Reported measurements

MgSiO3 (perovskite, adiabatic, 298 K) was studied experimentally, and its elastic constant C11 equals 482 GPa. As measured, CsCl (298 K) is found to have an elastic constant C11 of 36.64 GPa. AgBr (bromyrite, 473 K) was studied experimentally, and its elastic constant C11 equals 45.3 GPa. As measured, Au (300 K) is found to have an elastic constant C11 of 192.3 GPa. As measured, Na (300 K) is found to have an elastic constant C11 of 7 GPa. W (bcc) was studied experimentally, and its elastic constant C11 equals 517 GPa. As measured, Si3N4 (P63/m, β, gas-pressure sintered polycrystal, single-crystal constants derived from X-ray elastic constants via Kröner model) is found to have an elastic constant C11 of 438 GPa. As measured, NaCl is found to have an elastic constant C11 of 49.58 GPa. As measured, H2O (ice I, 270 K) is found to have an elastic constant C11 of 13.7 GPa. As measured, MnF2 (P42/mnm, rutile) is found to have an elastic constant C11 of 103 GPa. Li2B4O7 was studied experimentally, and its elastic constant C11 equals 135 GPa. NH4H2PO4 (tetragonal) was studied experimentally, and its elastic constant C11 equals 67.6 GPa. As measured, TiN (film, cubic, epitaxial single-crystal film on MgO(001), 1.2 um thick) is found to have an elastic constant C11 of 608 GPa. As measured, Al70.4Pd21.2Mn8.4 (icosahedral quasicrystal) is found to have an elastic constant C11 of 195 GPa. As measured, KGa(SO4)2(H2O)12 (alum) is found to have an elastic constant C11 of 23.56 GPa. As measured, FeS2 (pyrite, 573 K) is found to have an elastic constant C11 of 375.4 GPa. SiO2 (quartz) was studied experimentally, and its elastic constant C11 equals 86.3 GPa. LiGaO2 (orthorhombic, point group mm2) was studied experimentally, and its elastic constant C11 equals 140 GPa. As measured, ZnO (zincite, constant electric field, 298 K) is found to have an elastic constant C11 of 207 GPa. As measured, KBr (fcc, adiabatic, 300 K) is found to have an elastic constant C11 of 34.19 GPa. As measured, YbAs (Fm-3m, NaCl structure) is found to have an elastic constant C11 of 250.5 GPa. As measured, Pd (Fm-3m, fcc) is found to have an elastic constant C11 of 224 GPa. As measured, Sn (white, 77 K) is found to have an elastic constant C11 of 81.52 GPa. As measured, CsAl(SO4)2(H2O)12 (298 K) is found to have an elastic constant C11 of 31.15 GPa. CsBr (180 K) was studied experimentally, and its elastic constant C11 equals 32.34 GPa. NaF (Fm-3m, NaCl structure) was studied experimentally, and its elastic constant C11 equals 96.8 GPa. Li (adiabatic, 195 K) was studied experimentally, and its elastic constant C11 equals 13.42 GPa. CdTe (F-43m, zincblende, 298 K) was studied experimentally, and its elastic constant C11 equals 53.51 GPa. As measured, C (diamond, 300 K) is found to have an elastic constant C11 of 1020 GPa. Ti0.706V0.294 (β) was studied experimentally, and its elastic constant C11 equals 140.02 GPa. CdTe (F-43m, cubic ZnS structure) was studied experimentally, and its elastic constant C11 equals 53.5 GPa. As measured, CsI (Pm-3m, CsCl structure, adiabatic, 298 K) is found to have an elastic constant C11 of 24.6 GPa.